Experimental results

Researchers measured La0.85Al0.15FeO3 (powder) and found that its unit cell is a = 5.557 Å, b = 7.849 Å, c = 5.558 Å. Researchers measured GdB66 (Fm-3c, YB66 type, metal-rich sample) and found that its unit cell is a = 23.476 Å.